Measured properties

Experiment gives RbIn(SO4)2(H2O)12 (alum) an elastic constant C11 of 23.66 GPa.
Experiments find that Mg1.82Fe0.18SiO4 (olivine, 298 K) has an elastic constant C11 of 320.2 GPa.
Experiment gives BP (cubic, 298 K) an elastic constant C11 of 315 GPa.
Experiment gives Si (cubic, 298 K) an elastic constant C11 of 165.8 GPa.